Laboratory data

compound	isomer shift (measured) [mm/s]
FeOOH (Cmcm, lepidocrocite, relative to stainless steel, for Fe, 300 K)	0.52
Fe3(PO4)2(H2O)8 (vivianite, vs room-temperature alpha-Fe; Fe2+ at M2; second natural sample, partly oxidised, for Fe, 298 K)	1.2
CuFe2S3 (cubic, centre shift vs Fe, tetrahedral Fe2+, for Fe, 298 K)	0.72
YCo12B6 (against alpha-Fe foil, 18h site, doped with 0.5 wt% 57Fe, for Fe, 298 K)	0.1
Eu2O3 (151Eu 21.5 keV, against EuF3, for Eu)	1
Cs2SnF6 (relative to grey Sn, for Sn)	-2.5
FeOOH (akaganeite, relative to alpha-Fe, for Fe, 297 K)	0.37
EuMnO3 (relative to 151Sm (SmF3) source, for Eu, 77.9 K)	0.77
Ir (against Nb-Os alloy source, for Ir)	-0.84
FeTe2 (marcasite, centre shift vs Fe, octahedral Fe2+, for Fe, 298 K)	0.47
Ag (dilute 119Sn impurity in host metal, relative to alpha-Sn, for Sn, 298 K)	0.2
Ir (dilute 57Fe impurity in host metal, relative to metallic iron, for Fe, 298 K)	0.21
EuZn13 (relative to EuF3/SmF3, 151Eu 21.6 keV, for Eu, 4.2 K)	-12
GdCo3FeB (2c site, relative to alpha-Fe, for Fe, 298 K)	0.002
Na5Fe(CN)5(SO3) (centre shift relative to sodium nitroprusside, low-spin Fe(II), for Fe)	0.22
Pt0.1Fe0.9 (130 keV transition, relative to Pt metal, for Pt, 4.2 K)	-1.7
K2WS4 (against W metal at 10 K, 100.1 keV transition, for W, 10 K)	-0.009
Gd3Fe5O12 (Ia-3d, powder, garnet, 24d site, relative to α-Fe at room temperature, for Fe)	0.16
Cu (dilute 197Au impurity in the host lattice, against metallic gold, for Au)	4.2
K2OsO2(OH)4 (189Os 69.6 keV transition, relative to 189Ir metal source, for Os)	-0.009
Fe2F5(H2O)7 (Fe3+ second of two fitted sites, relative to metallic iron at RT, for Fe, 298 K)	0.46
Fe4(OH)8Cl (green rust GR1, Fe(II) doublet D1, vs alpha-Fe at ambient, for Fe, 78 K)	1.3
CoGaFeO4 (Fd-3m, polycrystal, spinel, A site, relative to Fe in Rh at 30 K, for Fe, 5 K)	0.14
YbAl3 (170Yb, against YbAl2, for Yb)	0.09